Laboratory data

Measurements on SrPd2Sb2 (P4/nmm, polycrystal, CaBe2Ge2 type, low-Tc (1.4 K) superconducting phase, minor impurity phase present) yield a superconducting temperature of 1.4 K.

By experiment, one obtains for LaS a superconducting temperature of 0.84 K.

By experiment, one obtains for YBa2Cu4O8 (ceramic, 124, onset) a superconducting temperature of 81 K.

By experiment, one obtains for NdRh4B4 (P42/nmc, CeCo4B4 type, primitive tetragonal) a superconducting temperature of 5.36 K.

By experiment, one obtains for Hg0.8Mn0.2Ba2CuO4 (1201, midpoint, as-synthesised) a superconducting temperature of 90 K.

Measurements on Bi2Sr2CaCu2O8 (2212, approximate value, nominal composition, nonstoichiometric) yield a superconducting temperature of 80 K.

Measurements on NbS2 yield a superconducting temperature of 5.5 K.

By experiment, one obtains for Nb3Sn (Pm-3n, A-15) a superconducting temperature of 18.3 K.

Measurements on NiHf2 (I4/mcm, C16) yield a superconducting temperature of 0.87 K.

By experiment, one obtains for Ta0.335Nb0.335Hf0.11Zr0.11Ti0.11 a superconducting temperature of 7.3 K.

By experiment, one obtains for Tl2Ba2CuO6 (2201, zero resistance, approximate, oxygen content 6+x) a superconducting temperature of 80 K.

Measurements on DyMo6S8 (R-3, Mo6PbS8 type) yield a superconducting temperature of 2.1 K.